Values from experiment

## FePt (P4/mmm, film, L1_0, K1)
Lab-measured results
magnetic anisotropy constant: 6 MJ/m³

## Mn0.8Fe2.2O4 (90 K)
Lab-measured results
magnetic anisotropy constant: -0.003 MJ/m³

## Tb (hexagonal, approximate magnitude of uniaxial constant; easy plane perpendicular to c, 77 K)
Lab-measured results
magnetic anisotropy constant: 60 MJ/m³

## Co0.08Ni0.72Fe2.2O4 (K1, 293 K)
Lab-measured results
magnetic anisotropy constant: -0.0043 MJ/m³

## Dy (axial constant K1, magnitude only, magnetic saturation not achieved, 11 K)
Lab-measured results
magnetic anisotropy constant: 50 MJ/m³

## BaFe12O19 (298 K)
Lab-measured results
magnetic anisotropy constant: 0.33 MJ/m³

## Y3Fe5O12 (K1, doped with 0.23 wt% Ru and 0.14 wt% Zn, 295 K)
Lab-measured results
magnetic anisotropy constant: 0.0027 MJ/m³

## Fe0.95Ga0.05
Lab-measured results
magnetic anisotropy constant: 0.065 MJ/m³

## Er (uniaxial Ku1, 4.2 K)
Lab-measured results
magnetic anisotropy constant: 12 MJ/m³

## Co0.01Mn0.99Fe2O4 (K1 with large higher-order terms K2, K3, 82 K)
Lab-measured results
magnetic anisotropy constant: 0.02 MJ/m³

## Fe0.93Al0.07 (K1, 298 K)
Lab-measured results
magnetic anisotropy constant: 0.045 MJ/m³

## Mn3Ga (I4/mmm, D0_22, 298 K)
Lab-measured results
magnetic anisotropy constant: 1 MJ/m³

## Ni (K1 from magnitude only, higher anisotropy constants neglected, 287 K)
Lab-measured results
magnetic anisotropy constant: -0.0051 MJ/m³

## Mn3Ga (I4/mmm, film, D0_22, uniaxial Ku, on SrTiO3 (001), 300 K)
Lab-measured results
magnetic anisotropy constant: 1.4 MJ/m³

## CoFe2O4 (spinel, 298 K)
Lab-measured results
magnetic anisotropy constant: 0.2 MJ/m³